What is the band gap of LaNiPO? It has none, as it is a metal. For NbNi₂Ga, the band gap is zero.